[experimental] Sr3Fe2O7 (I4/mmm, incommensurate): magnetic order = antiferromagnetic
[experimental] Lu2Ni17: magnetic order = ferromagnetic
[experimental] NiPS3 (film, two-dimensional layer): magnetic order = antiferromagnetic
[experimental] Pr2CuO4 (oxygen content 4-y): magnetic order = antiferromagnetic
[experimental] BiCr0.6Ga0.4O3 (R3c, canted, weak ferromagnetism): magnetic order = antiferromagnetic
[experimental] Na5Cr3F14 (chiolite type): magnetic order = ferrimagnetic
[experimental] TbH2: magnetic order = antiferromagnetic
[experimental] HoMnO3 (hexagonal, Mn 120 degree noncollinear, Ho moments along c): magnetic order = antiferromagnetic
[experimental] YBa2Cu3O6.1 (Cu spins at Cu(2) sites): magnetic order = antiferromagnetic
[experimental] Mn2SiS4: magnetic order = antiferromagnetic
[experimental] DyFeO3 (Pnma, weak ferromagnetism only above reorientation at 30-40 K): magnetic order = antiferromagnetic
[experimental] La0.75Ca0.25MnO3 (film, unirradiated, metallic low-temperature state): magnetic order = ferromagnetic
[experimental] Pd0.95Ni0.05 (polycrystal, hydrogen-free): magnetic order = ferromagnetic
[experimental] NdTi2Al20 (Fd-3m, CeCr2Al20 type): magnetic order = antiferromagnetic
[experimental] Ni3Mn (atomically ordered (superlattice) state): magnetic order = ferromagnetic
[experimental] Ca4Mn3O10 (layered perovskite): magnetic order = antiferromagnetic